Measured properties

Measurements on Pb3Mn(AsO3)2(AsO2OH) (trigonite) yield a monoclinic angle β of 94.45 °.
Measurements on Sr(IO3)2(H2O) yield a monoclinic angle β of 90.23 °.
Measurements on K2Al3Li2AlSi7O20(OH)4 (lepidolite, 2M2 mica, monoclinic) yield a monoclinic angle β of 98 °.
Measurements on Cu2AgPbBi5S10 (cupropavonite) yield a monoclinic angle β of 93.5 °.
Measurements on Ba2CaMgAl2F14 (usovite) yield a monoclinic angle β of 91.35 °.
By experiment, one obtains for Tm2WO6 a monoclinic angle β of 104.45 °.
By experiment, one obtains for Cu3SbS3 (intermediate skinnerite (β)) a monoclinic angle β of 90.29 °.
Measurements on CuZn(CO3)(OH)2 (rosasite, P2_1/a setting) yield a monoclinic angle β of 110.42 °.
Measurements on NH3B3H7 (low-temperature form, 193 K) yield a monoclinic angle β of 115.2 °.
By experiment, one obtains for MoCl4 (α) a monoclinic angle β of 134 °.
By experiment, one obtains for HfSe3 (ZrSe3 type) a monoclinic angle β of 97.78 °.
Measurements on LiAlSi2O6 (spodumene, 298 K) yield a monoclinic angle β of 110.1 °.